Reported measurements

SiO2 (quartz, from specific gravity of mineral) | experimental | density 2.65 g/cm³
MnO2 (pyrolusite) | experimental | density 5 g/cm³
In2Te3 (fcc) | experimental | density 5.78 g/cm³
InCl (yellow form) | experimental | density 4.19 g/cm³